{"formula": "Al2O3 (γ)", "source": "experimental", "microindentation hardness [GPa]": 12}
{"formula": "MoSi2", "source": "experimental", "microindentation hardness [GPa]": 13}
{"formula": "Al2O3 (ceramic, 99.9% alumina, 1000 g load)", "source": "experimental", "microindentation hardness [GPa]": 19}
{"formula": "HfB2 (hexagonal)", "source": "experimental", "microindentation hardness [GPa]": 29}